Experimental results

| composition | refractive index, experimental |
|---|---|
| CaMn(CO3)2 (R-3, at 589 nm, kutnohorite, along c) | 1.5 |
| KAl3Si3O10(OH)2 (at 599.5 nm, muscovite, fast ray, thin mica sheet, in the basal plane) | 1.6 |
| NaPO3 (at 589 nm, α, least principal value) | 1.5 |
| H2O (at 589 nm, ice, 265 K) | 1.3 |
| Ca(UO2)2(PO4)2(H2O)10.5 (at 589 nm, autunite, natural mineral, water content 10-12 H2O, anomalously biaxial, greatest principal value) | 1.6 |
| Al2SiO4F2 (Pnma, at 589 nm, topaz, single value for birefringent mineral) | 1.6 |
| Ge (at 2150 nm) | 4.1 |
| ZnSe (at 446.2 nm, cubic, near excitonic resonance, 10 K) | 2.9 |
| Cs2(UO2)2V2O8 (at 589 nm, synthetic anhydrous analogue of margaritasite, middle principal value) | 2.5 |
| Ge (at 2000 nm) | 4.1 |
| FeAsO4(H2O)2 (Pbca, at 589 nm, scorodite, middle principal value) | 1.8 |
| Zn2SiO4 (at 589 nm, willemite, in the basal plane, 298 K) | 1.7 |
| AgAsS2 (C2/c, at 589 nm, smithite, middle principal value) | 3.3 |
| Si3N4 (at 589 nm, α, depends strongly on additives or impurities, least principal value) | 2 |
| ZnS (at 121.6 nm) | 0.8 |
| Mg5(BO3)O(OH)5(H2O)2 (C2/m, at 589 nm, wightmanite, greatest principal value) | 1.6 |